Reported measurements

Experiment gives NiFeF5(H2O)2 (powder, inverse weberite, Fe3+ site, paramagnetic range, for Fe) a quadrupole splitting of 0.57 mm/s.

Experiments find that ZnIn2Te4 (for Te) has a quadrupole splitting of 3.7 mm/s.